Values from experiment

## Se (298.15 K)
Measured results
heat capacity: 25 J/(mol K)

## Cu0.9726Sn0.0274 (polycrystal, 5 wt% Sn)
Measured results
heat capacity: 24 J/(mol K)